As measured, CoS (P63/mmc, NiAs type) is found to have a unit cell of a = 3.385 Å, c = 5.213 Å. As measured, Ni2SiO4 (olivine, Pbnm setting, 298 K) is found to have a unit cell of a = 4.727 Å, b = 10.121 Å, c = 5.915 Å. As measured, K2AlF3SO4 (thermessaite) is found to have a unit cell of a = 10.81 Å, b = 8.336 Å, c = 6.822 Å. NdFe11TiN (I4/mmm, polycrystal, annealed then nitrided, nominal N content) was studied experimentally, and its unit cell equals a = 8.734 Å. As measured, CuDy3SnS7 (hexagonal) is found to have a unit cell of a = 9.702 Å. As measured, MgCl2 (R-3m, CdCl2 type) is found to have a unit cell of c = 17.67 Å. Mg3N2 (Ia-3, D5_3 (bixbyite type)) was studied experimentally, and its unit cell equals a = 9.96 Å. SrBi2Ta1.95W0.05O9 (ceramic, sintered at 1100 C) was studied experimentally, and its unit cell equals a = 5.51 Å, b = 5.5 Å, c = 24.988 Å. CuAl2O4 (Fd-3m, partly inverse spinel, inversion parameter 0.20) was studied experimentally, and its unit cell equals a = 8.086 Å. CdV2O4 (Fd-3m, spinel) was studied experimentally, and its unit cell equals a = 8.695 Å. Ba3(B3O6)2 (R3c, β) was studied experimentally, and its unit cell equals a = 12.547 Å. As measured, Nb3Bi (Pm-3n, β-W type, high-pressure phase) is found to have a unit cell of a = 5.32 Å. La0.3Ir4Ge0.9Sb11.1 (Im-3, polycrystal, skutterudite, nominal composition, refined La occupancy 0.21) was studied experimentally, and its unit cell equals a = 9.224 Å. As measured, Ca2Al4Si4O15(OH)2(H2O)4 (partheite) is found to have a unit cell of a = 21.59 Å. As measured, CsBr (300 K) is found to have a unit cell of a = 4.296 Å. NaMg3Al6B3Si6O27(OH)4 (dravite, tourmaline) was studied experimentally, and its unit cell equals a = 15.942 Å, c = 7.224 Å. As measured, Na2HPO4(H2O)12 (monoclinic) is found to have a unit cell of a = 15.71 Å, b = 9.02 Å, c = 12.77 Å. As measured, LiBaF3 (Pm-3m, powder, inverse cubic perovskite) is found to have a unit cell of a = 3.996 Å. As measured, V63Re12Si25 (Pm-3n, Cr3Si type, solid solution saturated at 800 C) is found to have a unit cell of a = 4.734 Å. As measured, Cu3SbSe4 (Fm-3m, high-temperature phase) is found to have a unit cell of a = 5.637 Å. NaCuO2 (triclinic) was studied experimentally, and its unit cell equals a = 2.74 Å, b = 6.67 Å, c = 3.46 Å. As measured, Hg2SnSe4 (I-4, thiogallate (defect chalcopyrite)) is found to have a unit cell of c = 11.55 Å. Cs2LiLuCl6 (6L (HT-K2LiAlF6 type)) was studied experimentally, and its unit cell equals a = 7.386 Å, c = 18.21 Å. As measured, Na3FeCO3PO4 (sidorenkite type) is found to have a unit cell of a = 8.95 Å, b = 6.61 Å, c = 5.16 Å.